Consider ruthenium disulfide (RuS2), which has a gap of 1.3 eV. It takes approximately 2.4 eV to lift an electron across the gap of BaSnS2.